- Si3N4 (ceramic, β, pressureless sintered, 273 to 1273 K): linear thermal expansion coefficient (measured) 3.4 10⁻⁶/K
- Tl (hcp, 294 K): linear thermal expansion coefficient (measured) 28 10⁻⁶/K
- Ce0.92Fe4Sb12.1 (Im-3, powder, filled skutterudite, temperature range not stated; patterns taken at 10-300 K): linear thermal expansion coefficient (measured) 11 10⁻⁶/K
- CaMgSiO4 (monticellite, 273 to 1473 K): linear thermal expansion coefficient (measured) 13 10⁻⁶/K
- SnSb (298 K): linear thermal expansion coefficient (measured) 16 10⁻⁶/K
- Pd (Fm-3m, fcc, 273 to 373 K): linear thermal expansion coefficient (measured) 11 10⁻⁶/K
- Ag: linear thermal expansion coefficient (measured) 19 10⁻⁶/K
- Hg (solid, averaged over directions, 100 K): linear thermal expansion coefficient (measured) 37 10⁻⁶/K
- BeF2 (amorphous, glass, below Tg, 300 to 500 K): linear thermal expansion coefficient (measured) 6.8 10⁻⁶/K
- S (orthorhombic, 273 to 373 K): linear thermal expansion coefficient (measured) 64 10⁻⁶/K
- Gd3Ga5O12 (Ia-3d, garnet, Nd-doped laser crystal): linear thermal expansion coefficient (measured) 8 10⁻⁶/K
- Ti0.884Zr0.116 (well-annealed alloy, provisional value, 800 K): linear thermal expansion coefficient (measured) 10 10⁻⁶/K
- ZnS (polycrystal, cubic, CVD, hot isostatically pressed, multispectral grade): linear thermal expansion coefficient (measured) 6.3 10⁻⁶/K
- Ti (polycrystal, commercially pure 99.5 wt% Ti, annealed, 294 to 811 K): linear thermal expansion coefficient (measured) 9.8 10⁻⁶/K
- NaClO3 (433 K): linear thermal expansion coefficient (measured) 58 10⁻⁶/K
- AgGaS2 (in the basal plane, 298 to 773 K): linear thermal expansion coefficient (measured) 17 10⁻⁶/K